Measured properties

Experiments find that Cu (dilute 57Fe impurity in host metal, relative to metallic iron, for Fe, 298 K) has an isomer shift of 0.226 mm/s. Experiment gives EuSO4 (151Eu, Eu2+, against Eu2O3, for Eu, 298 K) an isomer shift of -14.57 mm/s. Experiment gives Bi0.7La0.3FeO3 (powder, relative to sodium nitroprusside, for Fe, 298 K) an isomer shift of 0.591 mm/s. Experiment gives NpCu4Al8 (tetragonal, relative to NpAl2, for Np) an isomer shift of 14.3 mm/s. Experiments find that EuAl4 (153Eu 97-keV transition, relative to Eu2O3, for Eu, 4.2 K) has an isomer shift of 12.7 mm/s. Experiments find that PtMnSb (relative to SnO2 source, for Sb) has an isomer shift of -7.5 mm/s. Experiments find that KFe3AlSi3O10(OH)2 (annite, Fe2+, relative to alpha-Fe, for Fe, 4 K) has an isomer shift of 1.365 mm/s. Experiments find that ZnS (F-43m, sphalerite, 1-5% Fe impurity, doublet, relative to metallic iron, for Fe, 4.2 K) has an isomer shift of 0.66 mm/s.